{"formula": "IrP3 (Im-3, skutterudite, shorter side of pnicogen rectangle, for P-P)", "source": "experimental", "bond length [Å]": 2.2}
{"formula": "NaSn2F5 (terminal Sn-F, for Sn-F)", "source": "experimental", "bond length [Å]": 2.1}
{"formula": "Xe2SO3F3AsF6 (P21/c, for S-F)", "source": "experimental", "bond length [Å]": 1.5}
{"formula": "Pb3O4 (Pb(IV) site, for Pb-O)", "source": "experimental", "bond length [Å]": 2.1}
{"formula": "TaS3 (P21/m, monoclinic, shortest of three S-S pairs, for S-S)", "source": "experimental", "bond length [Å]": 2.1}
{"formula": "Ti (for Ti-Ti)", "source": "experimental", "bond length [Å]": 2.9}
{"formula": "Cs2Ti4Nb6Cl18O6 (mean within Nb6 cluster, for Nb-Nb)", "source": "experimental", "bond length [Å]": 2.9}
{"formula": "Rb6Mo24Se26 (R-3, within Mo(3) triangle, for Mo-Mo)", "source": "experimental", "bond length [Å]": 2.7}
{"formula": "MoTe2 (CdX2 type (layered), for Mo-Te)", "source": "experimental", "bond length [Å]": 2.7}
{"formula": "(NH4)2SbBr6 (Sb(V) site, for Sb-Br)", "source": "experimental", "bond length [Å]": 2.6}
{"formula": "LaC2 (I4/mmm, tetragonal, for C-C, 298 K)", "source": "experimental", "bond length [Å]": 1.3}
{"formula": "LiN2H3BH3 (Pbca, β, for B-N, 298 K)", "source": "experimental", "bond length [Å]": 1.5}